compound, source, Debye temperature [K]
"ZrC (per gram-atom of alloy, elastic)", measured, 700
ZnF2 (effective value from Lamb-Mössbauer factor), measured, 280
"ZrZn2 (amorphous, as-sputtered, pressed pellet, non-magnetic, calorimetric)", measured, 210
"Dy (at T about half the Debye temperature, calorimetric)", measured, 155
"Mg2SiO4 (Fd-3m, spinel, Debye fit to Cp at 350-700 K, calorimetric)", measured, 1020
"Hg (solid, calorimetric)", measured, 95
Tc (hexagonal close-packed), measured, 454
"NbSi2 (film, Bloch-Grüneisen fit with parallel resistor, resistivity)", measured, 545
Ti2Rh (calorimetric), measured, 478
"RbBr (elastic, 298 K)", measured, 130
"C (Fd-3m, diamond, best fit of Debye curve to heat capacity over the range, calorimetric, 30 to 1169 K)", measured, 1860
"Hf (Debye fit near T = 0.3 theta, calorimetric)", measured, 195
"Bi (high-temperature value, T > theta/5, calorimetric)", measured, 120
"Ta (Im-3m, bcc, 298 K)", measured, 225
"MgAl2O4 (derived from measured elastic moduli at T, elastic, 300 K)", measured, 862
Cu (limit as T approaches 0 K), measured, 343